CuBr (P63mc, wurtzite (B4), 664 to 743 K) | experimental | unit cell a = 4.06 Å, c = 6.66 Å
Li2MoO3 | experimental | unit cell a = 2.878 Å, c = 14.912 Å
Ag3.95Ba4Ge2Te9 (orthorhombic) | experimental | unit cell a = 8.684 Å, b = 13.642 Å, c = 10.261 Å
Y2.838Yb0.162Al5O12 (Ia-3d, garnet, temperature gradient technique grown, 5.4 at.% Yb) | experimental | unit cell a = 12.007 Å